ErAl (for Er) | experimental | effective paramagnetic moment 9.65 μB
CrTi2Se4 (for Cr) | experimental | effective paramagnetic moment 4 μB
CeCo4P9Ge3 (Im-3, filled skutterudite, for Ce) | experimental | effective paramagnetic moment 2.16 μB
MoBr3 (for Mo, 293 K) | experimental | effective paramagnetic moment 1.24 μB
BaIrO3 (for Ir) | experimental | effective paramagnetic moment 0.13 μB
EuNiSi3 (for Eu) | experimental | effective paramagnetic moment 7.7 μB
Nd5Fe2B6 (Curie-Weiss fit above 150 K, for Fe) | experimental | effective paramagnetic moment 3.1 μB
YBa2Cu2.7Co0.3O7.09 (tetragonal 1-2-3, for Co) | experimental | effective paramagnetic moment 3.4 μB
HoNiSn (Pnma, TiNiSi type, for Ho) | experimental | effective paramagnetic moment 10.75 μB
UGa2 (P6/mmm, AlB2 type, for U) | experimental | effective paramagnetic moment 3.25 μB
UPt3 (high-temperature Curie-Weiss fit, for U) | experimental | effective paramagnetic moment 2.6 μB
MgGaMnO4 (for Mn) | experimental | effective paramagnetic moment 4.29 μB
GdS (for Gd, 298 K) | experimental | effective paramagnetic moment 7.52 μB
Mn0.013Cu0.987 (spin-glass alloy, clusters may enhance moment, for Mn) | experimental | effective paramagnetic moment 6 μB
ThU2S5 (for U) | experimental | effective paramagnetic moment 2.4 μB
TbAg2In (Fm-3m, L2_1 (Heusler), for Tb) | experimental | effective paramagnetic moment 9.62 μB
Cs2Cr(SO4)2(H2O)2 (violet form, antiferromagnetically coupled Cr pairs, for Cr, 300 K) | experimental | effective paramagnetic moment 0.88 μB
Cu(SO3F)2 (powder, for Cu) | experimental | effective paramagnetic moment 2.05 μB
CeBe13 (for Ce, 150 to 450 K) | experimental | effective paramagnetic moment 3.04 μB
GdS (approximate, for Gd) | experimental | effective paramagnetic moment 7.9 μB
K2BaCo(NO2)6 (for Co, 300 K) | experimental | effective paramagnetic moment 1.81 μB
Fe0.1Co0.9Sb3 (skutterudite, nominal Fe content, for Fe) | experimental | effective paramagnetic moment 1.7 μB
ErCuAl (Fe2P type, for Er) | experimental | effective paramagnetic moment 10 μB
Tb(Ni0.4Co0.6)2B2C (for Tb) | experimental | effective paramagnetic moment 9.9 μB
EuCd5 (P6/mmm, CaCu5 type, for Eu) | experimental | effective paramagnetic moment 7.8 μB
UAsS (P4/nmm, ZrSiS type, for U) | experimental | effective paramagnetic moment 3.34 μB
PrO2 (n_eff from susceptibility at 300 K, for Pr, 300 K) | experimental | effective paramagnetic moment 2.47 μB
Bi1.6Fe0.095Ti2O7 (Fd-3m, pyrochlore, oxygen-deficient, O7-δ; moment at the stated temperature, for Fe, 180 K) | experimental | effective paramagnetic moment 5.69 μB
K3Cr2Cl9 (for Cr) | experimental | effective paramagnetic moment 3.77 μB
(NH4)2Co(SO4)2(H2O)6 (high spin, for Co, 300 K) | experimental | effective paramagnetic moment 5.1 μB
CaLaBaCu2.85Fe0.15O7 (Curie-Weiss fit 80-300 K, whole moment assigned to Fe, for Fe) | experimental | effective paramagnetic moment 4.11 μB
La2Ni0.7Li0.3O4 (for Ni) | experimental | effective paramagnetic moment 1.43 μB